Measured properties

Ge (film, 2.8e+19 carriers per cm³, n-type, P-doped, epitaxial, optical Drude mobility) was studied experimentally, and its electron mobility equals 337 cm²/(V s).

As measured, GaN (P63mc, film, 8.4e+16 carriers per cm³, wurtzite, n-type, 3 um epilayer on c-axis sapphire, AlN buffer, Hall, 300 K) is found to have an electron mobility of 500 cm²/(V s).

As measured, GaAs (5.8e+18 carriers per cm³, n-type, Te-doped, Hall, 300 K) is found to have an electron mobility of 1740 cm²/(V s).

As measured, In2O3 (film, 4e+19 carriers per cm³, magnetron sputtered, oxygen-deficient n-type) is found to have an electron mobility of 19 cm²/(V s).

BaSnO3 (Pr-doped, flux-grown, Hall, 298 K) was studied experimentally, and its electron mobility equals 170 cm²/(V s).

CdSnAs2 (5.5e+17 carriers per cm³, Hall) was studied experimentally, and its electron mobility equals 12000 cm²/(V s).

In0.75Al0.25N (film, 8e+19 carriers per cm³) was studied experimentally, and its electron mobility equals 2 cm²/(V s).

Cd0.9Zn0.1Te (300 K) was studied experimentally, and its electron mobility equals 1000 cm²/(V s).

As measured, GaN (P63mc, 2H, donor density 1e16 cm-3, 300 K) is found to have an electron mobility of 900 cm²/(V s).

CdSb (Pbca, orthorhombic) was studied experimentally, and its electron mobility equals 660 cm²/(V s).

GaAs (2e+18 carriers per cm³, heavily doped, usual value at this doping level) was studied experimentally, and its electron mobility equals 2200 cm²/(V s).

InSb (polycrystal, 1.3e+17 carriers per cm³, macrocrystalline, zone refined, 300 K) was studied experimentally, and its electron mobility equals 57500 cm²/(V s).

TiO2 (approximate value, 298 K) was studied experimentally, and its electron mobility equals 0.2 cm²/(V s).

TlBr (Pm-3m, CsCl type) was studied experimentally, and its electron mobility equals 30 cm²/(V s).

CdTe (1.2e+14 carriers per cm³, n-type, specially heat-treated, 90 K) was studied experimentally, and its electron mobility equals 7100 cm²/(V s).

As measured, PbS (rock salt, drift, 300 K) is found to have an electron mobility of 800 cm²/(V s).